Experimental results

By experiment, one obtains for Fe (γ, limit of 0 wt% Mn, carbon-free, for Mn, 1223 to 1723 K) a diffusion prefactor D0 of 0.486 cm²/s.
Measurements on Ta (bcc, dilute limit, middle of three temperature ranges, for H) yield a diffusion prefactor D0 of 0.00042 cm²/s.
Measurements on Cr0.26Fe0.74 (polycrystal, for Cr, 1123 to 1693 K) yield a diffusion prefactor D0 of 0.156 cm²/s.
Measurements on Ag0.5Au0.5 (for Au, 973 to 1273 K) yield a diffusion prefactor D0 of 0.12 cm²/s.